Experimental results

As measured, CuSO4(H2O)7 (at 589 nm, greatest principal value) is found to have a refractive index of 1.5.